[measured] P (red): density = 2.25 g/cm³
[measured] W: density = 19.31 g/cm³
[measured] CoFe2O4 (given as specific gravity): density = 5.3 g/cm³
[measured] BaClBr (Eu-doped): density = 4.5 g/cm³
[measured] Mg6BN5 (hexagonal): density = 2.88 g/cm³
[measured] AuPb2BiTe2S3 (buckhornite, calculated from X-ray cell): density = 8.25 g/cm³
[measured] K2HgSnSe4 (tetragonal, calculated from X-ray cell): density = 5.256 g/cm³
[measured] ZrC (NaCl type): density = 6.73 g/cm³
[measured] Ca3Fe2(SiO4)3 (garnet): density = 3.84 g/cm³
[measured] AlPO4(H2O)2 (orthorhombic): density = 2.54 g/cm³
[measured] AsSbU (P4/nmm, Cu2Sb type, X-ray density): density = 9.9 g/cm³
[measured] AgGaS2: density = 4.7 g/cm³
[measured] CaMg2.25Al3.5Si1.25O10(OH)2 (xanthophyllite, monoclinic, approximate, natural mineral): density = 3.1 g/cm³
[measured] Hg3S2ClI (radtkeite, orthorhombic, directly measured): density = 7 g/cm³
[measured] Fe2Al4Si2O10(OH)4 (chloritoid): density = 3.5 g/cm³
[measured] Ti2S3: density = 3.71 g/cm³
[measured] Be (printed as specific gravity): density = 1.85 g/cm³
[measured] Tl2SiF6(H2O)2: density = 5.72 g/cm³
[measured] CrN (film): density = 6.1 g/cm³
[measured] Fe0.877S (pyrrhotite): density = 4.61 g/cm³
[measured] TeO2 (P41212, paratellurite): density = 5.99 g/cm³
[measured] Fe0.808Co0.192: density = 7.98 g/cm³
[measured] K2ZrSi6O15 (P-1, dalyite): density = 2.84 g/cm³
[measured] Ca3(PO4)2 (α, directly measured, not X-ray): density = 2.814 g/cm³
[measured] SiO2 (amorphous, fused quartz, initial sample density): density = 2.204 g/cm³
[measured] RbMnCrF6 (cubic): density = 3.76 g/cm³
[measured] Ca(OH)2 (powder, hydrated lime powder, 97-98% pure): density = 2.23 g/cm³
[measured] SrCO3 (strontianite, printed as specific gravity): density = 3.7 g/cm³
[measured] GaSb (683 K): density = 5.637 g/cm³
[measured] HBO2 (β, monoclinic): density = 2.045 g/cm³
[measured] CoAsS (cobaltite, specific gravity): density = 6.3 g/cm³
[measured] CsZnHoSe3 (orthorhombic, calculated from lattice parameters, 153 K): density = 5.604 g/cm³